The valence and conduction bands of PbBi2Se4 are separated by around 0.32 eV.

Another example is Cs6Sn2Se4(PSe5)2, with a bandgap of around 2.09 eV.